Values from experiment

When Al1.703O2.109N0.297 (ceramic, spinel-type AlON, 29.7 mol% AlN in Al2O3) is measured, the Vickers hardness is 16.2 GPa.
Researchers measured Si3N4 (ceramic, hot-pressed with sintering aid) and found that its Vickers hardness is 18 GPa.